{"formula": "Rb (Im-3m, bcc, given as electrical conductivity, 273 K)", "source": "experimental", "resistivity [μΩ cm]": 11.4}
{"formula": "Pr (973.2 K)", "source": "experimental", "resistivity [μΩ cm]": 118}
{"formula": "Pu (Fm-3m, δ, fcc, high-temperature phase, true measurement temperature unclear)", "source": "experimental", "resistivity [μΩ cm]": 103}
{"formula": "Nd0.5Sr0.5CoO3 (Pnma, ceramic, orthorhombic GdFeO3-type perovskite, total conductivity in air, metallic composition, oxygen content 3-delta, 1073 K)", "source": "experimental", "resistivity [μΩ cm]": 565.04}
{"formula": "Ag (298 K)", "source": "experimental", "resistivity [μΩ cm]": 1.744}
{"formula": "Hf (printed as conductivity, 273 K)", "source": "experimental", "resistivity [μΩ cm]": 29.4}
{"formula": "K (electrical conductivity, 273 K)", "source": "experimental", "resistivity [μΩ cm]": 6.1}
{"formula": "Pt (Fm-3m, fcc, 298 K)", "source": "experimental", "resistivity [μΩ cm]": 10.58}
{"formula": "Fe (273.2 K)", "source": "experimental", "resistivity [μΩ cm]": 8.57}
{"formula": "Pt0.761Ru0.239 (composition converted from weight percent)", "source": "experimental", "resistivity [μΩ cm]": 46}
{"formula": "Mn5Si3 (293 K)", "source": "experimental", "resistivity [μΩ cm]": 257}
{"formula": "ZrC (cubic)", "source": "experimental", "resistivity [μΩ cm]": 70}